Reported measurements

- AlN (P63mc, wurtzite): density (measured) 3.261 g/cm³
- MgCO3 (magnesite, printed as specific gravity): density (measured) 3 g/cm³
- Ca3As2 (298 K): density (measured) 3.031 g/cm³
- SiC (whisker, >98% SiC, typical value): density (measured) 3.19 g/cm³
- Cr2O3 (hexagonal, listed as specific gravity): density (measured) 5.2 g/cm³
- HgS (α (cinnabar, hexagonal)): density (measured) 8.2 g/cm³
- WSi2 (I4/mmm, tetragonal): density (measured) 9.8 g/cm³
- Nd2O2S: density (measured) 6.47 g/cm³
- Al2O3 (γ): density (measured) 3.42 g/cm³
- MoB2: density (measured) 7.78 g/cm³
- Li2BaSnS4 (tetragonal, calculated from X-ray cell): density (measured) 3.52 g/cm³
- NaNdP4O12: density (measured) 3.45 g/cm³
- SeOBr2 (298 K): density (measured) 3.38 g/cm³
- Na3AlF6 (cryolite, given as relative density): density (measured) 3 g/cm³
- SrCe(CO3)2(OH)(H2O) (Pnma, ancylite, measured specific gravity): density (measured) 3.95 g/cm³
- Ni50.5Mn30.4Ga19.1: density (measured) 8.12 g/cm³